Measurements on NH4Cl (CsCl structure, 298 K) yield a linear thermal expansion coefficient of 58 10⁻⁶/K.
By experiment, one obtains for Al2TiO5 (pseudobrookite, along a, 293 to 1273 K) a linear thermal expansion coefficient of 12 10⁻⁶/K.
Measurements on Cu0.65Zn0.35 yield a linear thermal expansion coefficient of 18 10⁻⁶/K.
By experiment, one obtains for HfO2 (monoclinic, along c, 293 to 1073 K) a linear thermal expansion coefficient of 11 10⁻⁶/K.
Measurements on YVO4 (I41/amd, zircon, along a, 293 to 793 K) yield a linear thermal expansion coefficient of 3.7 10⁻⁶/K.
Measurements on NbSi2 (273 to 1473 K) yield a linear thermal expansion coefficient of 12 10⁻⁶/K.
By experiment, one obtains for InP (F-43m, sphalerite, preferred mean value, 298 K) a linear thermal expansion coefficient of 4.3 10⁻⁶/K.
Measurements on C (low-temperature isotropic pyrolytic carbon) yield a linear thermal expansion coefficient of 5 10⁻⁶/K.
Measurements on KI (Fm-3m, rock-salt, 12 K) yield a linear thermal expansion coefficient of 1 10⁻⁶/K.
Measurements on PtCo (273 to 373 K) yield a linear thermal expansion coefficient of 9.3 10⁻⁶/K.
Measurements on SiC (α (hexagonal), 298 to 2273 K) yield a linear thermal expansion coefficient of 5.8 10⁻⁶/K.
By experiment, one obtains for ZrSiO4 (I41/amd, zircon, 473 to 1273 K) a linear thermal expansion coefficient of 5 10⁻⁶/K.
Measurements on Mo (>99% purity) yield a linear thermal expansion coefficient of 4.9 10⁻⁶/K.
By experiment, one obtains for Al4.78Si1.22O9.61 (mullite, along b, 573 to 1273 K) a linear thermal expansion coefficient of 6.1 10⁻⁶/K.
By experiment, one obtains for CaCO3 (aragonite, along a, 298 K) a linear thermal expansion coefficient of 10 10⁻⁶/K.
By experiment, one obtains for CdTe (100 K) a linear thermal expansion coefficient of 1.4 10⁻⁶/K.
Measurements on Fe (773 K) yield a linear thermal expansion coefficient of 17 10⁻⁶/K.
Measurements on C (graphite, along c, 293 K) yield a linear thermal expansion coefficient of 26 10⁻⁶/K.
By experiment, one obtains for Si3N4 (ceramic, commercial dense grade, 298 to 1073 K) a linear thermal expansion coefficient of 3.4 10⁻⁶/K.
Measurements on TiS2 (P-3m1, C6, Ti1+xS2, x near 0, along c, 298 K) yield a linear thermal expansion coefficient of 19 10⁻⁶/K.
Measurements on CoO yield a linear thermal expansion coefficient of 10 10⁻⁶/K.
Measurements on BeAl2O4 (Pnma, chrysoberyl, principal axis 1) yield a linear thermal expansion coefficient of 6 10⁻⁶/K.
By experiment, one obtains for NaAlSi2O6 (jadeite, along a, 297 to 1073 K) a linear thermal expansion coefficient of 8.5 10⁻⁶/K.
Measurements on (La0.75Sr0.25)0.95Cr0.5Mn0.5O3 (mean, in air, oxygen-nonstoichiometric, 373 to 923 K) yield a linear thermal expansion coefficient of 11 10⁻⁶/K.